Measured properties

Task: give the experimental result for YNbO4 (powder, M (monoclinic fergusonite), shortest of four distances, doped with 5 mol% Eu3+ and Tb3+, for Y-O).
Answer: bond length 2.304 Å

Task: give the experimental result for Al2SiO5 (P-1, kyanite, Al(I) site, sixfold coordinated, for Al-O).
Answer: bond length 1.9 Å

Task: give the experimental result for Mn (amorphous, film, for Mn-Mn).
Answer: bond length 2.47 Å

Task: give the experimental result for Ac (Fm-3m, fcc, for Ac-Ac, 298 K).
Answer: bond length 3.76 Å

Task: give the experimental result for Na2S (antifluorite, for Na-S).
Answer: bond length 2.83 Å

Task: give the experimental result for NH4LiSO4 (phase II, Li-O(3), uncorrected for thermal motion, for Li-O, 298 K).
Answer: bond length 1.979 Å

Q: What bond length has been measured for Ni (fcc, for Ni-Ni)?
A: 2.49 Å.

Q: What bond length has been measured for Cu16Fe4.3Zn1.7Sn4S24 (I222, stannoidite, metal-metal contact, interstitial Cu to Cu within x = 0 layer, for Cu-Cu)?
A: 2.71 Å.

Q: What bond length has been measured for WO2 (monoclinic, short metal-metal separation in chain along c, for W-W)?
A: 2.48 Å.

Q: What bond length has been measured for Co2SiO4 (Fd-3m, spinel, tetrahedral site, for Si-O)?
A: 1.646 Å.

Task: give the experimental result for K2ReOCl5 (halogen cis to O, for Re-Cl).
Answer: bond length 2.39 Å

Q: What bond length has been measured for Al2Au (Fm-3m, fluorite type, for Al-Al)?
A: 3 Å.